Experiment gives Al2O3 (R-3c, at 2000 nm, sapphire) a refractive index of 1.738.
Experiment gives Au (at 600 nm, 298 K) a refractive index of 0.16714.
Experiments find that ZnFe2(SO4)4(H2O)14 (at 589 nm, lishizhenite, least principal value) has a refractive index of 1.522.
Experiments find that K2Fe(SO4)2(H2O)4 (C2/m, at 589 nm, mereiterite, least principal value) has a refractive index of 1.497.
Experiments find that Fe2SiO4 (Pnma, at 589 nm, fayalite, greatest principal value) has a refractive index of 1.875.
Experiment gives (UO2)6(SO4)(OH)10(H2O)12 (at 589 nm, uranopilite, least principal value) a refractive index of 1.623.
Experiment gives Mg6Cr2(CO3)(OH)16(H2O)4 (at 589 nm, stichtite, greatest principal value) a refractive index of 1.542.
Experiments find that Ca5(PO4)3F (P63/m, at 589 nm, apatite, along c) has a refractive index of 1.629.
Experiments find that NiO (293 K) has a refractive index of 2.37.
Experiments find that Co3(AsO4)2(H2O)8 (at 589 nm, erythrite, middle principal value) has a refractive index of 1.66.
Experiment gives PbMoO4 (at 589 nm, wulfenite, in the basal plane) a refractive index of 2.41.
Experiments find that Na2SO4 (at 589 nm) has a refractive index of 1.485.
Experiment gives Cu (at 633 nm) a refractive index of 0.24.
Experiment gives Zn2(AsO4)(OH) (at 589 nm, adamite, greatest principal value) a refractive index of 1.763.
Experiment gives Rb2Zn(SO4)2(H2O)6 (at 656 nm, monoclinic, greatest principal value) a refractive index of 1.4951.
Experiments find that SrCO3 (Pnma, aragonite type, average over the principal directions) has a refractive index of 1.62.